Reported measurements

In the laboratory, SmAlO3 (polycrystal, perovskite structure) shows a longitudinal speed of sound of 6.7 km/s.

According to lab measurements, CdSe (P63mc, wurtzite, in the basal plane, 300 K) has a longitudinal speed of sound of 3.6 km/s.

In the laboratory, ZnO shows a longitudinal speed of sound of 6 km/s.

According to lab measurements, AlN (along [100]) has a longitudinal speed of sound of 11 km/s.

According to lab measurements, SiO2 (β-quartz, along c, 853 K) has a longitudinal speed of sound of 6.6 km/s.

According to lab measurements, Al has a longitudinal speed of sound of 6.2 km/s.

According to lab measurements, Th has a longitudinal speed of sound of 2.8 km/s.

In the laboratory, Fe (polycrystal, Armco iron, commercial purity) shows a longitudinal speed of sound of 6 km/s.

In the laboratory, SrF2 (Hill average of single-crystal elastic constants, 260 K) shows a longitudinal speed of sound of 5.2 km/s.

In the laboratory, Be2B (ceramic) shows a longitudinal speed of sound of 12 km/s.

In the laboratory, BaO (along [110], 293 K) shows a longitudinal speed of sound of 4.5 km/s.

In the laboratory, MgO (Fm-3m, polycrystal, rock salt) shows a longitudinal speed of sound of 9.7 km/s.